| compound | ferroelectric Curie temperature [K], lab-measured |
|---|---|
| Pb0.9Ge0.1Te (rock-salt (paraelectric phase)) | 200 |
| Ba0.5Sr0.5TiO3 (ceramic, cubic-tetragonal transition, on heating) | 241.65 |
| Pb3LiNbWO9 (ceramic) | 233 |
| RbH2PO4 | 147.15 |
| Tb0.5Eu0.5MnO3 (Pnma, orthorhombic perovskite) | 28 |
| KNbO3 | 712 |
| Sr3Nb4TiO15 (tetragonal tungsten bronze) | 403 |
| PbSc0.5Nb0.5O3 (B-site ordered (Sc/Nb)) | 350 |